Laboratory data

formula, source, thermal conductivity [W/(m K)]
"Zn4Sb3 (polycrystal, β, lattice part, approximate, 300 K)", lab-measured, 0.65
"Mg (99.9% pure, 373 K)", lab-measured, 168